CaCl2(H2O)4 by measurement -> melting point 45 °C
KNO3 by measurement -> melting point 335 °C
HgTe by measurement -> melting point 655 °C
Hf3Si2 by measurement -> melting point 2480 °C